AgGaS2 has a 2.7 eV band gap.

The valence and conduction bands of Ag2BaSnS4 are separated by 1.88 eV.